Measured properties

composition & method & density [g/cm³] \\
\hline
Be2B & experiment & 1.9 \\
CaGa2P2 (hexagonal, X-ray density, 200 K) & experiment & 3.853 \\